compound & method & unit cell \\
\hline
Mg2Cu (orthorhombic) & experiment & a = 5.284 Å, b = 9.07 Å, c = 18.25 Å \\
ZnS (β) & experiment & a = 5.42 Å \\
AgI (P63mc, β (wurtzite), 353 K) & experiment & a = 4.597 Å, c = 7.52 Å \\
Au2Cd (P63/mmc, A3) & experiment & a = 2.92 Å, c = 4.804 Å \\
KAlSiO4 (kaliophilite, hexagonal) & experiment & a = 26.93 Å, c = 8.522 Å \\
U (A20 type) & experiment & a = 2.85 Å, b = 5.87 Å, c = 4.95 Å \\
LiBiS2 (LiFeO2 structure) & experiment & a = 5.603 Å \\
Rb2Mo6S6 (P63/m) & experiment & a = 8.958 Å \\
Ge (α, cF8, 298 K) & experiment & a = 5.657 Å \\
BaSnO3 (cubic) & experiment & a = 4.108 Å \\
MoCo3 (P63/mmc, κ, MgCd3 type) & experiment & a = 5.13 Å, c = 4.119 Å \\
BaAl2Si2O8 (celsian) & experiment & a = 8.63 Å, b = 13 Å \\
Pb4As2S6ICl (mutnovskite, orthorhombic) & experiment & c = 9.359 Å \\
KTaGeS5 (triclinic) & experiment & a = 6.937 Å, b = 6.95 Å, c = 8.844 Å \\
TaC (fcc) & experiment & a = 4.46 Å \\
Fe4N (film, epitaxial film on mica, out-of-plane spacing) & experiment & a = 3.799 Å \\
Te (selenium type (hexagonal)) & experiment & a = 4.445 Å, c = 5.912 Å \\
Fe3DyH4.2 (R-3m, Be3Nb type) & experiment & a = 5.36 Å, c = 26.4 Å \\
ErSi2 (P6/mmm, AlB2 type, nominal composition, probably Si-deficient, along c) & experiment & c = 4.09 Å \\
Pr0.95Mn1.05O3 (powder, 298 K) & experiment & a = 5.445 Å, b = 5.747 Å, c = 7.597 Å \\
LuF3 (orthorhombic) & experiment & a = 6.151 Å, b = 6.761 Å, c = 4.468 Å \\
FeCl3 (R-3, molysite) & experiment & a = 6.065 Å, c = 17.42 Å \\
Bi2ScNbO7 (Fd-3m, cubic pyrochlore, nominal composition) & experiment & a = 10.66 Å \\
MgLiSb (ordered antifluorite type) & experiment & a = 6.61 Å \\